Q: What Poisson's ratio has been measured for La (α, dhcp)?
A: 0.28.

Q: What Poisson's ratio has been measured for W (Im-3m, bcc)?
A: 0.31.